Values from experiment

According to lab measurements, AmO2 (Fm-3m, fluorite type) has a unit cell of a = 5.376 Å. According to lab measurements, Cd2InSe3Cl (Fm-3m, defect NaCl type, after annealing at 1400 C under 2.5 GPa) has a unit cell of a = 5.728 Å.